In the laboratory, GaAs (V-related trap, microscopic structure not identified, thermal activation energy, for V) shows a defect level below the conduction band of 0.14 eV. In the laboratory, C (film, diamond, donor, CVD diamond, for P) shows a defect level below the conduction band of 0.56 eV. In the laboratory, Si (donor, neutral pair, for S pair) shows a defect level below the conduction band of 0.19 eV. In the laboratory, Si (for phosphorus-vacancy pair) shows a defect level below the conduction band of 0.4 eV. According to lab measurements, GaN (donor, extended-defect behaviour, linked to dislocations, for N vacancy) has a defect level below the conduction band of 0.19 eV. According to lab measurements, Si (donor, emission activation energy, for oxygen donor) has a defect level below the conduction band of 0.07 eV. According to lab measurements, Si (acceptor, interstitial, for Nb) has a defect level below the conduction band of 0.28 eV. According to lab measurements, InP (acceptor, isolated substitutional, for Cr) has a defect level below the conduction band of 0.39 eV.